composition, source, standard entropy [J/(mol K)]
"Li2SiO3 (orthorhombic, 298.15 K)", measured, 80.3
SnBr2, measured, 146
TlSCN (298 K), measured, 163
"Co (Fm-3m, fcc, 298 K)", measured, 30.7
SnSO4 (298 K), measured, 138.57
Na2SO4 (V), measured, 149.6
Fe3C (alpha-cementite), measured, 101.2
Ag2MoO4 (298 K), measured, 213
KF(H2O)2 (298 K), measured, 155.3
SnS (298 K), measured, 76.99
Yb2O3 (298 K), measured, 133.05
PbF2 (298.15 K), measured, 113
Sn (298 K), measured, 51.45
Y (298 K), measured, 44
"K2Ca(SO4)2(H2O) (syngenite, 298 K)", measured, 326
Cr2(SO4)3 (298 K), measured, 259
"ThC2 (C2/c, α, 298 K)", measured, 70.3
"Ni3S2 (hexagonal, 298 K)", measured, 133.9
"C (P63/mmc, graphite, 298 K)", measured, 5.694
I2Cl6 (triclinic), measured, 334
"PtS2 (hexagonal, 298 K)", measured, 74.7
MgTe (298.15 K), measured, 74.48
Cd(OH)2, measured, 93
V2O3 (298 K), measured, 98.32
"Fe3C (α, 298 K)", measured, 104.7
"CuSe (α, 298 K)", measured, 66.3
VCl3 (298 K), measured, 131
MgF2 (298.15 K), measured, 57.2
KF(H2O)2 (298 K), measured, 150.62
FeCr2O4 (298 K), measured, 146.2
"LiCl (cubic, 298 K)", measured, 59.3
MnS (298 K), measured, 78.02